{"formula": "NiRh2O4 (distorted spinel)", "source": "lab-measured", "unit cell": "a = 8.36 Å, c = 8.67 Å"}
{"formula": "PrOF (cubic)", "source": "lab-measured", "unit cell": "a = 5.644 Å"}
{"formula": "Nb2O5 (H (α), monoclinic)", "source": "lab-measured", "unit cell": "a = 21.16 Å, b = 3.822 Å, c = 19.36 Å"}
{"formula": "Ag3Pb2Sb3S8 (diaphorite, monoclinic, alternative axis setting)", "source": "lab-measured", "unit cell": "c = 5.901 Å"}
{"formula": "CsI3", "source": "lab-measured", "unit cell": "a = 9.98 Å, b = 11.09 Å, c = 6.86 Å"}
{"formula": "NbC (face-centered cubic, grains in sintered diamond-Nb composite)", "source": "lab-measured", "unit cell": "a = 4.47 Å"}
{"formula": "Tl6Si2Te6 (triclinic)", "source": "lab-measured", "unit cell": "a = 9.424 Å, b = 9.661 Å, c = 10.389 Å"}
{"formula": "PdSb (P63/mmc, B8_1 (NiAs type))", "source": "lab-measured", "unit cell": "a = 4.078 Å, c = 5.592 Å"}
{"formula": "Sm1.1316Fe4B4 (rare-earth sublattice subcell of composite structure, 298 K)", "source": "lab-measured", "unit cell": "c = 3.457 Å"}
{"formula": "Ca5(SiO4)2(OH)2 (calcium chondrodite, unique axis c, gamma 108.32 deg)", "source": "lab-measured", "unit cell": "a = 8.921 Å, b = 11.448 Å, c = 5.076 Å"}
{"formula": "AgPbSb3S6 (andorite, subcell; true c may be 4 or 6 times larger)", "source": "lab-measured", "unit cell": "c = 4.27 Å"}
{"formula": "As2O3 (Fd-3m, senarmontite type)", "source": "lab-measured", "unit cell": "a = 11.06 Å"}